Experimental results

As measured, Fe2(SO4)3 (300 to 900 K) is found to have a Curie-Weiss temperature of -75 K. As measured, LuMn6Ge6 is found to have a Curie-Weiss temperature of 485 K. As measured, NpRh3 (Pm-3m, AuCu3 type, Curie-Weiss fit above 125 K) is found to have a Curie-Weiss temperature of -483 K. NiGa2S4 (printed as magnitude, antiferromagnetic coupling) was studied experimentally, and its Curie-Weiss temperature equals -80 K.